Q: What Knoop hardness has been measured for Si3N4?
A: 3490 kgf/mm².

Task: give the experimental result for Al2O3 (ceramic, 99.7% alumina, 2 kg load).
Answer: Knoop hardness 1250 kgf/mm²

Task: give the experimental result for Cd0.96Zn0.04Te (zincblende).
Answer: Knoop hardness 102 kgf/mm²

Task: give the experimental result for TaC (ceramic, 100 g load, 298 K).
Answer: Knoop hardness 1800 kgf/mm²

Task: give the experimental result for KCl (200 g load).
Answer: Knoop hardness 7 kgf/mm²

Q: What Knoop hardness has been measured for MnO (Fm-3m, (110) face, rocksalt, along [1-11])?
A: 287 kgf/mm².

Task: give the experimental result for SiC (P63mc, (0001) face, 6H, 100 g load, indenter parallel to (1010)).
Answer: Knoop hardness 2920 kgf/mm²

Task: give the experimental result for B4C.
Answer: Knoop hardness 4000 kgf/mm²

Task: give the experimental result for WC (500 g load).
Answer: Knoop hardness 2190 kgf/mm²

Q: What Knoop hardness has been measured for NbC0.87 (film, 50 g load)?
A: 2300 kgf/mm².

Q: What Knoop hardness has been measured for CdTe (Irtran-6)?
A: 45 kgf/mm².

Q: What Knoop hardness has been measured for NiAl ((100) face, 500 g load, long axis of indenter along <100>, along <100>)?
A: 276 kgf/mm².

Q: What Knoop hardness has been measured for SiC (ceramic, hot-pressed, 100 g load, 297 K)?
A: 2500 kgf/mm².

Q: What Knoop hardness has been measured for CaF2 (Fm-3m, fluorite, 0.1 kgf load)?
A: 184 kgf/mm².

Task: give the experimental result for UB2 (P6/mmm, AlB2 type, 100 g load).
Answer: Knoop hardness 1390 kgf/mm²

Q: What Knoop hardness has been measured for Si (Fd-3m)?
A: 1150 kgf/mm².

Task: give the experimental result for Be (film, deposited at 350-425 °C, 298 K).
Answer: Knoop hardness 240 kgf/mm²

Task: give the experimental result for MgF2 (polycrystal, Irtran 1).
Answer: Knoop hardness 575 kgf/mm²

Q: What Knoop hardness has been measured for MnSe (Fm-3m, (100) face, α, NaCl type, along [010])?
A: 65 kgf/mm².

Task: give the experimental result for SiO2 (amorphous, fused silica).
Answer: Knoop hardness 480 kgf/mm²

Task: give the experimental result for ZnSe (polycrystal, 50 g load).
Answer: Knoop hardness 100 kgf/mm²

Task: give the experimental result for MoC (100 g load).
Answer: Knoop hardness 1040 kgf/mm²

Task: give the experimental result for CeB6 (cubic).
Answer: Knoop hardness 3100 kgf/mm²

Task: give the experimental result for Al (Fm-3m, (110) face, fcc, along [1-10]).
Answer: Knoop hardness 18 kgf/mm²

Task: give the experimental result for Zr (hcp, 99.5% purity).
Answer: Knoop hardness 230 kgf/mm²

Task: give the experimental result for (ZnS)0.897(CuGaS2)0.103 (F-43m, zincblende).
Answer: Knoop hardness 298 kgf/mm²

Task: give the experimental result for C (diamond, natural).
Answer: Knoop hardness 8000 kgf/mm²

Task: give the experimental result for SiO2 (amorphous, fused quartz, 200 g load).
Answer: Knoop hardness 500 kgf/mm²

Q: What Knoop hardness has been measured for GaAs (300 K)?
A: 750 kgf/mm².

Q: What Knoop hardness has been measured for MgO (polycrystal, hot-pressed Irtran)?
A: 640 kgf/mm².

Q: What Knoop hardness has been measured for HfB2 (polycrystal, 160 g load, 297 K)?
A: 2400 kgf/mm².

Q: What Knoop hardness has been measured for MgAl2O4?
A: 1140 kgf/mm².